Researchers measured Na0.9Ba0.1Ni0.05Nb0.95O3 (ceramic, orthorhombic perovskite, Amm2, nominal composition, 298 K) and found that its unit cell is a = 3.943 Å, b = 5.526 Å, c = 5.578 Å.

When Ga2PbGeS6 (orthorhombic) is measured, the unit cell is b = 7.284 Å.